How wide is the band gap in Cu2BaSnSe2S2? It's approximately 1.63 eV.

Cu6Sn5 is metallic, so its band gap is 0 eV.